When UBi (body-centered tetragonal) is measured, the unit cell is a = 11.12 Å, c = 10.55 Å.
Researchers measured Mn (Im-3m, δ, A2 (bcc), phase stable above 1138 C) and found that its unit cell is a = 3.08 Å.
When Al7Cu16Zr6H8.2 (Fm-3m, powder, Cu16Mg6Si7 type) is measured, the unit cell is a = 12.058 Å.
When Si3N4 (P31c, α, along a) is measured, the unit cell is a = 7.813 Å.
Researchers measured Mn (I4/mmm, γ, face-centred tetragonal cell, 4 atoms, 298 K) and found that its unit cell is a = 3.77 Å, c = 3.54 Å.
Researchers measured NaHS (Fm-3m, B1, high-temperature phase above 85 C) and found that its unit cell is a = 6.06 Å.
When ThB2C (R-3m) is measured, the unit cell is a = 6.7 Å.
Researchers measured ZrN (Fm-3m, NaCl type) and found that its unit cell is a = 4.567 Å.
Researchers measured ScFe2Si2 (HfFe2Si2 type) and found that its unit cell is a = 7.263 Å, b = 7.076 Å, c = 5.009 Å.
Researchers measured ZnO (P63mc, film, wurtzite, sputtered 200 nm film on glass, strained, from (002) peak) and found that its unit cell is c = 5.218 Å.
Researchers measured Nd3Si1.25Se7 (hexagonal) and found that its unit cell is a = 10.476 Å, c = 6.027 Å.
Researchers measured AsNi0.25Pd0.75 (P63/mmc, B8_1 (NiAs type)) and found that its unit cell is a = 3.66 Å, c = 5.03 Å.
When Fe3C (orthorhombic) is measured, the unit cell is a = 4.525 Å, b = 5.087 Å, c = 6.743 Å.
Researchers measured Re0.83Ti0.17 (I-43m, A12 (α-Mn type)) and found that its unit cell is a = 9.587 Å.
Researchers measured MgTl (Pm-3m, CsCl type) and found that its unit cell is a = 3.63 Å.
When ZnFe2O4 (spinel) is measured, the unit cell is a = 8.44 Å.
Researchers measured NbS2Cl2 (NbS2Cl2 type, monoclinic, F2/m setting, Z = 8) and found that its unit cell is a = 12.603 Å.
When Pt3Fe (isoferroplatinum) is measured, the unit cell is a = 3.866 Å.
When NH4Sc(SO4)2 (P321, powder, trigonal, anhydrous alum type) is measured, the unit cell is a = 5.016 Å.
Researchers measured CuGa0.3In0.7Se2 (chalcopyrite) and found that its unit cell is a = 5.736 Å, c = 11.448 Å.
When Bi10Ti0.5Nb5W0.5O30 (Aurivillius m=1.5, orthorhombic) is measured, the unit cell is a = 5.45 Å, b = 5.454 Å, c = 20.938 Å.
Researchers measured Na0.5Bi0.5Cu3Ti4O12 (Im-3, ceramic) and found that its unit cell is a = 7.411 Å.
When Cu2Te (room-temperature hexagonal superstructure, tripled a and c axes, 33.3 at.% Te, 298 K) is measured, the unit cell is a = 12.54 Å, c = 21.71 Å.
When LaSb (rock salt) is measured, the unit cell is a = 6.488 Å.
Researchers measured BaCe0.8Ho0.2O3 (ceramic, orthorhombic perovskite, oxygen content 3-α) and found that its unit cell is a = 8.765 Å, b = 6.191 Å, c = 6.191 Å.
When Zn2TiO4 (Fd-3m, spinel, inverse spinel) is measured, the unit cell is a = 8.467 Å.
Researchers measured H2O (P63/mmc, ice, hexagonal) and found that its unit cell is a = 4.521 Å, c = 7.366 Å.
When La0.85Ba0.15MnO3 (R-3c, powder, rhombohedral perovskite) is measured, the unit cell is a = 5.556 Å, c = 13.456 Å.
Researchers measured TbMnO3 (orthorhombic perovskite, Pbnm setting) and found that its unit cell is a = 5.293 Å, b = 5.838 Å, c = 7.402 Å.
Researchers measured CoZn (beta-Mn type (A13)) and found that its unit cell is a = 6.3 Å.
Researchers measured BeCl2 (α' (orthorhombic, SiS2 type)) and found that its unit cell is a = 9.86 Å, b = 5.36 Å.
When Li10Ge0.7Si0.3P2S12 is measured, the unit cell is a = 8.68 Å, c = 12.579 Å.